Laboratory data

[experimental] Mg: Grüneisen parameter = 1.6